Laboratory data

[lab-measured] Al(OH)3 (at 589 nm, gibbsite, gamma minus alpha): birefringence = 0.019
[lab-measured] CaFeSi2O6 (at 589 nm, hedenbergite): birefringence = 0.027